composition & method & refractive index \\
\hline
SiO (film) & experiment & 1.9 \\
Rb2UF6 (middle principal value) & experiment & 1.5 \\
HgS (at 3390 nm, along c) & experiment & 2.9 \\
MnSO4(H2O)5 (at 589 nm, triclinic, chalcanthite type, least principal value) & experiment & 1.5 \\
(NPBr2)3 (Pnma, least principal value) & experiment & 1.7 \\
CaCO3 (powder, pigment average, visible) & experiment & 1.6 \\
Ca(UO2)2(AsO4)2(H2O)8 (at 589 nm, middle principal value) & experiment & 1.6 \\
CdS (at 589 nm, hexagonal) & experiment & 2.5 \\
ZrSiO4 (I41/amd, at 589 nm, zircon, high (normal) zircon, along c) & experiment & 2 \\
PbSO4 (at 404.7 nm, anglesite, middle principal value, 291 K) & experiment & 1.9 \\
TiO2 (amorphous, film, at 550 nm, substrate 30 C) & experiment & 1.9 \\
Mn2Cl(OH)3 (at 589 nm, kempite, least principal value) & experiment & 1.7 \\
BaSO4 (Pnma, at 643 nm, baryte, greatest principal value, 292 K) & experiment & 1.6 \\
KMgV5O14(H2O)8 (at 589 nm, hummerite, single value for anisotropic crystal) & experiment & 1.8 \\
LiSiLaO4 (at 589 nm, in the basal plane) & experiment & 1.9 \\
CuPbAsO4OH (Pnma, at 589 nm, duftite, greatest principal value) & experiment & 2.1 \\
BaF2 (at 200 nm, 300 K) & experiment & 1.6 \\
KAl3Si3O10(OH)2 (at 589.3 nm, muscovite) & experiment & 1.6 \\
Al6B2O12 (at 589 nm, orthorhombic, middle principal value) & experiment & 1.6 \\
MgAlBO4 (Pnma, at 589 nm, sinhalite, middle principal value) & experiment & 1.7 \\
Al(SO4)(OH)(H2O)5 (P21/c, at 589 nm, jurbanite, least principal value) & experiment & 1.5 \\
Fe2TiO5 (at 671 nm, pseudobrookite, middle principal value) & experiment & 2.4 \\
PbCrO4 (at 589 nm, crocoite, middle principal value) & experiment & 2.4 \\
UO2(NO3)2(H2O)6 (at 589 nm, orthorhombic, 298 K) & experiment & 1.5 \\